Laboratory data

## ErFe2H3.5
Measured results
Curie temperature: 450 K

## Pr0.5Sr0.5MnO3 (perovskite, ferromagnetic metal above 140 K, antiferromagnetic below)
Measured results
Curie temperature: 270 K

## Mn3Ge2 (approximate; weakly ferrimagnetic, first-order transition near 150 K)
Measured results
Curie temperature: 300 K

## Ni2Mn1.32Co0.08In0.6 (polycrystal, austenite, austenite phase, transforms to martensite on cooling)
Measured results
Curie temperature: 338 K

## Ni50Mn30Ga20 (austenite, nominal composition, coincides with martensitic transition)
Measured results
Curie temperature: 368 K

## CeFe10Mo2 (I4/mmm, ThMn12 type)
Measured results
Curie temperature: 260 K

## RuSr2GdCu2O8 (ordering of RuO2 layers)
Measured results
Curie temperature: 135 K

## CrTe
Measured results
Curie temperature: 335 K

## Tm (antiferromagnetic above this, up to the Néel temperature)
Measured results
Curie temperature: 32 K

## Co64V15Si12Al9 (I4/mmm, D0_22 martensite)
Measured results
Curie temperature: 92 K

## Cr5S6 (hexagonal)
Measured results
Curie temperature: 303 K

## Tb
Measured results
Curie temperature: 219.6 K